composition & method & melting point [°C] \\
\hline
VF3 & experiment & 1406 \\
NCl3 (solid) & experiment & -27 \\
Na2Ca2Si3O9 & experiment & 1284 \\
Al2O3 (sapphire) & experiment & 2080 \\
CrO3 & experiment & 193 \\
Cu8Al2S7 & experiment & 1110 \\
SnBr4 (orthorhombic) & experiment & 31 \\
Pt0.848Ir0.152 (liquidus, 15 wt% Ir) & experiment & 1800 \\
LaS2 & experiment & 1649 \\
Ag2SO4 & experiment & 654 \\
Pt0.9009Au0.0991 & experiment & 1710 \\
ZrC (Fm-3m, B1 (NaCl), MC_x) & experiment & 3420 \\
PCl5 (also sublimes at 160 C) & experiment & 160 \\
W2B5 (congruent) & experiment & 2365 \\
Pb(Mg0.3333Nb0.6667)O3 (perovskite, approximate) & experiment & 1320 \\
PbMoO4 (I41/a, wulfenite) & experiment & 1065 \\
B5H11 & experiment & -119.9 \\
Tl5Te3 (congruent maximum, composition assigned as Tl5Te3) & experiment & 442 \\
CrB (rhombic) & experiment & 2050 \\
FeGa3 (incongruent) & experiment & 834 \\
HfC & experiment & 3820 \\
K2NbCl5 & experiment & 718 \\
MoF6 (cubic) & experiment & 17.5 \\
Te (hexagonal (trigonal symmetry)) & experiment & 450 \\
ThP (congruent, P/Th = 0.99) & experiment & 2990 \\
La2C3 (incongruent) & experiment & 1415 \\
Ca3Tl4 (incongruent) & experiment & 557 \\
Sb & experiment & 624 \\
Fe3VO7 & experiment & 840 \\
Fe2Ta (P63/mmc, C14 Laves, MgZn2 type, congruent, approximate) & experiment & 1775 \\
Ga2Br4 & experiment & 166 \\
LiI(H2O)1 (congruent melting of hydrate) & experiment & 130.1 \\